{"formula": "CdEr2S4 (Fd-3m, spinel, experimental)", "source": "measured", "density [g/cm³]": 5.41}
{"formula": "Nd (hexagonal close packed, 293 K)", "source": "measured", "density [g/cm³]": 7.004}
{"formula": "La6PdGe2S14 (monoclinic, calculated from X-ray cell, 173 K)", "source": "measured", "density [g/cm³]": 4.731}
{"formula": "Y3Sc2Ga3O12 (Ia-3d, garnet)", "source": "measured", "density [g/cm³]": 5.2}
{"formula": "Be2BO3(OH) (hambergite)", "source": "measured", "density [g/cm³]": 2.4}
{"formula": "C (amorphous, film, diamond-like carbon, filtered arc, over 90% sp3)", "source": "measured", "density [g/cm³]": 3.35}
{"formula": "KCl (sylvite, printed as specific gravity)", "source": "measured", "density [g/cm³]": 1.99}
{"formula": "Na2B4O7 (crystalline, 298 K)", "source": "measured", "density [g/cm³]": 2.27}
{"formula": "Ag1.75InSb5.75Se11 (monoclinic, calculated from X-ray cell)", "source": "measured", "density [g/cm³]": 6.152}
{"formula": "BeAl2O4 (chrysoberyl, approximate average for gem material, from specific gravity)", "source": "measured", "density [g/cm³]": 3.71}
{"formula": "Ca(IO3)2(H2O) (P21/c, brüggenite)", "source": "measured", "density [g/cm³]": 4.24}
{"formula": "Al(H2PO4)3 (R-3c, rhombohedral)", "source": "measured", "density [g/cm³]": 2.37}
{"formula": "Am2O3 (α, cubic)", "source": "measured", "density [g/cm³]": 10.49}
{"formula": "ZnS (P63mc, wurtzite, calculated from X-ray cell)", "source": "measured", "density [g/cm³]": 4.1}
{"formula": "Bi (298 K)", "source": "measured", "density [g/cm³]": 9.808}
{"formula": "Sb2S3 (stibnite, approximate specific gravity of mineral)", "source": "measured", "density [g/cm³]": 4.6}
{"formula": "NbBe12", "source": "measured", "density [g/cm³]": 2.92}
{"formula": "K2S (Fm-3m, C1 (antifluorite))", "source": "measured", "density [g/cm³]": 1.805}
{"formula": "GaAs (stoichiometric, facet-free, 300 K)", "source": "measured", "density [g/cm³]": 5.3165}
{"formula": "Mg2Sn (cubic)", "source": "measured", "density [g/cm³]": 3.5}
{"formula": "CuBr (γ, 289 K)", "source": "measured", "density [g/cm³]": 5.137}
{"formula": "Al6Si2O13 (ceramic, mullite, hot-pressed at 1600 C)", "source": "measured", "density [g/cm³]": 3.14}
{"formula": "H2O (P63/mmc, ice I (hexagonal), 98 K)", "source": "measured", "density [g/cm³]": 0.94}
{"formula": "Pr (α, 293 K)", "source": "measured", "density [g/cm³]": 6.773}